Measured properties

composition	isomer shift (lab-measured) [mm/s]
SnBr4 (relative to SnO2, for Sn)	1.1
CaFeTi2O6 (polycrystal, perovskite, relative to iron metal; square planar Fe2+ site, for Fe)	1.04
K4Fe(CN)6(H2O)3 (relative to metallic iron, for Fe, 298 K)	-0.047
AuCl (relative to 197Pt/Pt source, liquid helium temperature, for Au)	-1.4
Li7Sn2 (relative to BaSnO3, 4i site, for Sn, 298 K)	1.84
Sb2Se3 (relative to 121Sb in BaSnO3, for Sb, 80 K)	-14.6
Eu2FeNbO7 (powder, distorted pyrochlore, relative to alpha-Fe; outer doublet, one of three Fe sites, for Fe, 298 K)	0.26
GdFe2 (154Gd 123 keV resonance, relative to EuF3, for Gd, 4.2 K)	1.02
Cu2FeSnS4 (stannite, relative to metallic iron, for Fe, 295 K)	0.57
Fe2(PO4)O (Pnma, α, Fe(III) site, relative to α-iron, for Fe, 295 K)	0.451
BaSnO3 (relative to Ni21Sn2B6 (Sn119) source, for Sn, 80 K)	-1.5
YbMn4Al8 (against TmAl2, 170Yb, for Yb, 4.1 K)	-0.2
FeN0.105 (austenite (fcc), vs α-Fe at RT; Fe with 2 N in first shell, m in second; ordered-structure fit, for Fe)	0.26
EuCrO3 (powder, vs EuF3, for Eu, 298 K)	0.746
Nd2Fe17N2.6 (weighted average over Fe sites, relative to room-temperature alpha-iron, for Fe, 85 K)	0.164
TeO3 (against 125I/Cu, for Te, 78 K)	-1.07
Na4XeO6(H2O)2 (against NaI(129) source, liquid helium temperature, zero within error, nominal hydrate composition, for Xe)	-0.3
Cu0.635Zn0.333Sn0.032 (β1 (B2-type superstructure), against metallic tin; quenched, then aged 1 min at 200 C, for Sn)	-0.79
GdCo4B (1b site, relative to 154SmPd source, for Gd, 4.2 K)	0.28
FeC0.082 (Fm-3m, austenite, vs alpha-Fe at room temperature; Fe with no nearest C (random-model fit), for Fe)	-0.05
Sr2FeMoO6 (polycrystal, tetragonal double perovskite, against metallic iron; mis-site Fe on Mo site, annealed 1300 C, for Fe, 10 K)	0.51
Mg1.678Fe0.273Mn0.016Ca0.021Ti0.001Cr0.018Si1.982Al0.012O6 (orthopyroxene, relative to alpha iron, Fe2+ at M1 site, for Fe, 300 K)	1.24
FeSiF6(H2O)6 (relative to iron metal at 290 K, for Fe, 77 K)	1.42
Eu0.7MoO4 (scheelite type, Eu(II) site, relative to EuF3, for Eu)	-12.1